Experiment gives V (Im-3m, bcc, purity above 99.99%, calorimetric) a Debye temperature of 382 K. Experiments find that Al2O3 (approximate) has a Debye temperature of 920 K. Experiments find that Er (from specific heat at T near half the Debye temperature, calorimetric) has a Debye temperature of 165 K. Experiments find that Ag (from low-temperature heat capacity, calorimetric) has a Debye temperature of 229 K. Experiment gives CaF2 (fit at T near theta/2, calorimetric) a Debye temperature of 470 K. Experiment gives Be (low temperature limit) a Debye temperature of 1440 K. Experiments find that Ag (from low-temperature specific heat, calorimetric) has a Debye temperature of 215 K. Experiment gives Ba8Zn7Si39 (type-I clathrate) a Debye temperature of 200 K. Experiment gives GeO2 (P42/mnm, rutile, Hill average of single-crystal elastic constants, elastic, 293 K) a Debye temperature of 773 K. Experiment gives Pt (representative value) a Debye temperature of 225 K. Experiment gives Sn (I41/amd, white, calorimetric) a Debye temperature of 199 K. Experiments find that Li (low-temperature value, near 0 K) has a Debye temperature of 369 K. Experiments find that Sn (limit T to 0 K, calorimetric) has a Debye temperature of 200 K. Experiment gives Pd (calorimetric) a Debye temperature of 270 K. Experiments find that KCl (from low-temperature T^3 dependence, calorimetric) has a Debye temperature of 231 K. Experiment gives Ir (high-temperature value, from half the Debye temperature up to it, calorimetric) a Debye temperature of 285 K. Experiments find that Mn (elastic) has a Debye temperature of 461 K. Experiments find that NaCl (near 0 K, from T^3 law, calorimetric) has a Debye temperature of 321 K. Experiments find that Ar (fcc, from entropy at T, at the zero-pressure volume, calorimetric, 80 K) has a Debye temperature of 69 K. Experiments find that KCl (elastic, 800 K) has a Debye temperature of 196 K. Experiment gives Pb (calorimetric) a Debye temperature of 106 K. Experiment gives Zn (effective value at T, above true T^3 region, calorimetric, 15 K) a Debye temperature of 205 K. Experiment gives NaF (elastic, 298 K) a Debye temperature of 473 K. Experiments find that Pt (effective bulk value, high-energy LEED limit, diffraction) has a Debye temperature of 234 K.